compound	cohesive energy (experimental) [kJ/mol]
Mg (atomization enthalpy at 298 K, 298 K)	146.4
Dy (0 K)	293
Na (standard enthalpy of atomization)	107.5
Ca (sublimation enthalpy to atoms)	177.8
K (enthalpy of atomisation at 298 K, 298 K)	90
Al (enthalpy of atomization at 298 K, 298 K)	324
Sb (enthalpy of formation of gaseous atoms at 298 K, 298 K)	268.2
Ca (enthalpy of atomisation at 298 K, 298 K)	177
In (sublimation enthalpy at 298 K, 298 K)	243.3
Ba (enthalpy of atomisation)	175
Pt (atomization enthalpy at 25 C, 298 K)	565.7
Na (sublimation enthalpy)	106